Values from experiment

Experiments find that Ta0.36Nb0.36Hf0.76Zr0.76Ti0.76 (Im-3m, film, bcc) has a superconducting temperature of 4.6 K.